Measured properties

By experiment, one obtains for KH2PO4 (at 656 nm, -42m, along c) a refractive index of 1.4664.
Measurements on Y3Al5O12 (garnet, Yb-doped laser crystal) yield a refractive index of 1.83.
By experiment, one obtains for NaCl (approximate, visible light) a refractive index of 1.54.
By experiment, one obtains for LiNbO3 (n_infinity, electronic long-wavelength limit, along c) a refractive index of 2.14.
By experiment, one obtains for As2O3 (at 671 nm, arsenolite) a refractive index of 1.748.
Measurements on CaSiO3 (at 589 nm, wollastonite) yield a refractive index of 1.63.
Measurements on Ga2O3 (β, approximate, near infrared) yield a refractive index of 1.9.
By experiment, one obtains for FeOHSO4(H2O)3 (at 589 nm, middle principal value) a refractive index of 1.598.
By experiment, one obtains for ZnO (film, at 600 nm, evaporated layer) a refractive index of 2.
Measurements on Mg2(CO3)(OH)2(H2O)0.5 (P21/c, at 589 nm, pokrovskite, least principal value) yield a refractive index of 1.537.
Measurements on H2KFe(PO4)2 (at 589 nm, least principal value) yield a refractive index of 1.631.
By experiment, one obtains for RbFe3(SO4)2(OH)6 (at 589 nm, along c) a refractive index of 1.72.
By experiment, one obtains for GaAs (at 12000 nm) a refractive index of 3.266.
Measurements on NaBSi2O5(OH)2 (at 589 nm, searlesite) yield a refractive index of 1.533.
By experiment, one obtains for Zn4(PO4)2(OH)2(H2O)3 (P21/c, at 589 nm, spencerite, middle principal value) a refractive index of 1.602.
Measurements on Ag (at 653 nm) yield a refractive index of 0.14.
By experiment, one obtains for Ni(ClO4)2(H2O)6 (white light, along c) a refractive index of 1.498.
Measurements on GaP (at 630 nm, average of ten prisms, undoped to 1e18 cm-3 doped, 297.65 K) yield a refractive index of 3.3132.
Measurements on K (at 632.8 nm) yield a refractive index of 0.05.
Measurements on Si (amorphous, film, hydrogenated, 12% H2) yield a refractive index of 3.327.
Measurements on NaSi2AlO6(H2O)3 (at 589 nm, middle principal value) yield a refractive index of 1.48.
By experiment, one obtains for ZrO2 (film, at 550 nm, substrate at 303 K) a refractive index of 1.97.
By experiment, one obtains for MgSiO3 (at 589 nm, enstatite, trace Fe, greatest principal value) a refractive index of 1.6715.
Measurements on BaSO4 (Pnma, at 589 nm, barite, greatest principal value, 298 K) yield a refractive index of 1.649.